Measurements on Pb (291 K) yield a shear modulus of 7.35 GPa.